| Crystal | $E_g$ (eV) |
|---|---|
| SrCdSnSe₄ | 1.54 |
| SnTe | 0.18 |
| Cs₂MgSn₃Se₈ | 1.92 |
| Cs₆Sn₂Se₄(PSe₅)₂ | 2.09 |